Measured properties

formula & method & elastic constant C44 [GPa] \\
\hline
Fe72Pt28 (298 K) & experiment & 86 \\
ZnSe (F-43m, cubic ZnS structure) & experiment & 44.1 \\
Cd (hexagonal, 298 K) & experiment & 19.6 \\
GaSb (F-43m, 3e+18 carriers per cm³, zincblende, n-type, Te-doped, 300 K) & experiment & 43.16 \\
CsI (cubic, 298 K) & experiment & 6.31 \\
Nd3Ga5O12 (Ia-3d, garnet) & experiment & 83.8 \\
TeO2 (paratellurite, 293 K) & experiment & 27 \\
SrCO3 (strontianite (aragonite type), 298 K) & experiment & 39.8 \\
Re (hexagonal, 298 K) & experiment & 160.6 \\
NH4Ga(SO4)2(H2O)12 (alum) & experiment & 8.05 \\
NaI (Fm-3m, NaCl structure, adiabatic, 298 K) & experiment & 7.4 \\
Si3N4 (P63/m, β, gas-pressure sintered polycrystal, single-crystal constants derived from X-ray elastic constants via Kröner model) & experiment & 117 \\